[lab-measured] SiO2 (amorphous, for Ga): diffusion prefactor D0 = 380000 cm²/s